Some typical values of the bandgap are 0.34 eV for OsSi, 0 eV for B2OsSc, 0 eV for SrOs4As12, 2.0 eV for OsS2, 0 eV for PrOs4P12 and 0.2 eV for Sb2Os.